Researchers measured Br(OSO2F)3 and found that its melting point is 59 °C.
Researchers measured LuAlO3 (Pnma, perovskite) and found that its melting point is 1960 °C.
When La3S4 is measured, the melting point is 2099 °C.
When Ac is measured, the melting point is 1050 °C.
Researchers measured RbI and found that its melting point is 642 °C.
Researchers measured U5Ge3 and found that its melting point is 1670 °C.
Researchers measured RbMnCl3 (congruent) and found that its melting point is 571 °C.
When KCaCl3 (congruent) is measured, the melting point is 754 °C.
When PbBr2 (lead chloride type) is measured, the melting point is 373 °C.
When LaGaSe3 (congruent) is measured, the melting point is 1120 °C.
When LuB4 is measured, the melting point is 2600 °C.
Researchers measured Sn (body-centered tetragonal) and found that its melting point is 232 °C.
Researchers measured Ba8Ga16Sn30 (type VIII clathrate) and found that its melting point is 495 °C.
When InCl is measured, the melting point is 223 °C.
When CoO (cubic) is measured, the melting point is 1805 °C.
When Co2Zr is measured, the melting point is 1560 °C.
Researchers measured CsZn2Cl5 and found that its melting point is 294 °C.
Researchers measured GaAs (under 15 atm equilibrium vapour pressure) and found that its melting point is 1250 °C.
Researchers measured UO2 (Fm-3m, fluorite) and found that its melting point is 2800 °C.
When Ag7SbS6 (Sb-billingsleyite) is measured, the melting point is 475 °C.
Researchers measured LaBe13 and found that its melting point is 1720 °C.
When Ca3SiO5 (hatrurite, incongruent) is measured, the melting point is 2150 °C.
When PbI2 (P-3m1, hexagonal) is measured, the melting point is 402 °C.
Researchers measured Lu2Pb4Se7 (incongruent) and found that its melting point is 950 °C.